Measured properties

[experimental] TiO2 (polycrystal, 300 K): thermal conductivity = 8.48 W/(m K)